Zr (standard conditions) by measurement -> resistivity 40 μΩ cm
CuMg2 by measurement -> resistivity 9 μΩ cm
C (graphite, natural crystal, in the basal plane, 293 K) by measurement -> resistivity 41 μΩ cm
Al (film, thin film after annealing at 350 C) by measurement -> resistivity 3 μΩ cm
Fe (conductivity, commercial ingot iron, 298 K) by measurement -> resistivity 9.35 μΩ cm
Li (printed as conductivity, 298 K) by measurement -> resistivity 9.35 μΩ cm
In (tetragonal, 295 K) by measurement -> resistivity 8.8 μΩ cm
Li0.262Cd0.738 (printed value is electrical conductivity, 323 K) by measurement -> resistivity 11 μΩ cm
U (orthorhombic, along [100], 291 K) by measurement -> resistivity 41 μΩ cm
Fe (973.2 K) by measurement -> resistivity 85.7 μΩ cm
Nb (Im-3m, A2, 293 K) by measurement -> resistivity 12.7 μΩ cm
Cr3C2 (film, deposited film, may depend on deposition, 293 K) by measurement -> resistivity 75 μΩ cm
Au (99.9% purity) by measurement -> resistivity 2.3 μΩ cm
Ag (annealed, 293 K) by measurement -> resistivity 1.58 μΩ cm
Ti0.757Sn0.243 (polycrystal, annealed 330 h at 900 C, furnace cooled, 298 K) by measurement -> resistivity 99.7 μΩ cm
ZrN (298 K) by measurement -> resistivity 14 μΩ cm
Cu0.9254Au0.0746 (350 K) by measurement -> resistivity 5.65 μΩ cm
Ag0.497Pd0.503 (composition converted from weight percent) by measurement -> resistivity 31.5 μΩ cm
W (1773 K) by measurement -> resistivity 50 μΩ cm
Tm (along c, 298 K) by measurement -> resistivity 47.2 μΩ cm
Cu2SiTe3 (conductivity, metallic compound, 298 K) by measurement -> resistivity 2500 μΩ cm
VN by measurement -> resistivity 85.9 μΩ cm
YBa2Cu3O7 (Tc 92.5 K, in the basal plane, 300 K) by measurement -> resistivity 208 μΩ cm
Mg (P63/mmc, hcp) by measurement -> resistivity 4.7 μΩ cm